composition & method & activation energy of diffusion [kJ/mol] \\
\hline
Nb0.05Zr0.95 (polycrystal, for Zr, 1473 to 1773 K) & experiment & 169.6 \\
Fe (Fm-3m, γ (fcc), for N) & experiment & 151 \\
Fe (Im-3m, α, for C) & experiment & 85.4 \\
Fe (γ, chemical diffusion, 0-0.59 at% Mo, for Mo, 1423 to 1533 K) & experiment & 247.2 \\
Zr (P63/mmc, hcp, tritium diffusion, for T) & experiment & 37.9 \\
CeO1.8 (for O, 1123 to 1423 K) & experiment & 15 \\
Fe (for P, 1553 to 1623 K) & experiment & 292.2 \\
Zr (Im-3m, polycrystal, β, for P, 1223 to 1473 K) & experiment & 139.4 \\
Co0.938Ni0.062 (polycrystal, contains 0.1-0.2 Mg, for Ni, 1483 to 1643 K) & experiment & 302.3 \\
Al0.135Fe0.865 (polycrystal, for Fe) & experiment & 217.7 \\
Fe (α, for Fe) & experiment & 239 \\
Fe (bcc, for N) & experiment & 76.78 \\